composition & method & band gap [eV] \\
\hline
GaSe (approximate value) & experiment & 2.0 \\
AlSb (300 K) & experiment & 1.6 \\
AlN (listed as indirect, 298 K) & experiment & 5.9 \\
AgIO4 (direct) & experiment & 1.7 \\
HgS (hexagonal) & experiment & 2.1 \\
In0.52Al0.48As (low temperature, about 0 K, 0 K) & experiment & 1.5 \\
SrO (Fm-3m, rocksalt) & experiment & 6.0 \\
CrSBr (FeOCl type, electronic gap, approximate) & experiment & 1.5 \\
Cs2AgBiCl6 (cubic double perovskite, indirect) & experiment & 2.8 \\
DyB66 (thermal gap from thermoelectric power, thermoelectric power vs temperature) & experiment & 0.7 \\
CuInS2 (chalcopyrite, direct, 298 K) & experiment & 1.5 \\
GaAs (p-type, from I-V curves on (110) surface, scanning tunneling spectroscopy) & experiment & 1.5 \\
ZnS (hexagonal, direct, 300 K) & experiment & 3.9 \\
CeO2 (bulk) & experiment & 3.2 \\
CuGaS2 (exciton continuum energy, A exciton series, 10 K) & experiment & 2.5 \\
CoAs2 (thermal gap, approximate) & experiment & 0.3 \\
SiC (α hexagonal, indirect, 4 K) & experiment & 3.0 \\
CuInSe2 (film, solar cell absorber layer) & experiment & 1.0 \\
In0.42Ga0.58P (direct) & experiment & 2.0 \\
SiC (3C, indirect) & experiment & 2.4 \\
ZnS (intrinsic) & experiment & 3.8 \\
Ga0.515In0.485P (film, direct, OMVPE layer, photoluminescence) & experiment & 1.9 \\
Ta2O5 (orthorhombic) & experiment & 3.8 \\
Si (amorphous, film, mobility gap, hydrogenated a-Si:H, protocrystalline, internal photoemission) & experiment & 1.9 \\
Te (0 K) & experiment & 0.3 \\
Ag0.5Pb1.75GeSeS3 (cubic, n-type, 298 K) & experiment & 1.9 \\
Ag2Ga2SiSe6 (300 K) & experiment & 2.0 \\
AgAlS2 & experiment & 3.1 \\
GaSb (extrapolated to 0 K from temperature-dependence fit, 0 K) & experiment & 0.8 \\
Ba2Bi3Nb2O11I (Sillén-Aurivillius perovskite (n = 2)) & experiment & 2.3 \\
Hg0.724Cd0.276Te (optical absorption, 298 K) & experiment & 0.3 \\
PbSe (300 K) & experiment & 0.3 \\